Reported measurements

Q: What unit cell has been measured for ThU2S5?
A: a = 11.86 Å, b = 8.16 Å, c = 7.47 Å.

Q: What unit cell has been measured for Yb (Im-3m, bcc, high-temperature form, above 795 C)?
A: a = 4.44 Å.

Q: What unit cell has been measured for GaP (300 K)?
A: a = 5.45 Å.

Q: What unit cell has been measured for Yb4Si2O7N2?
A: a = 7.47 Å, b = 10.32 Å, c = 10.77 Å.